Laboratory data

- CuI (cubic, 298 K): formation enthalpy (measured) -68 kJ/mol
- CaSi2O5(H2O)2 (okenite, 298 K): formation enthalpy (measured) -3135.7 kJ/mol